Experimental results

Researchers measured TiCl2 (hexagonal) and found that its melting point is 1025 °C.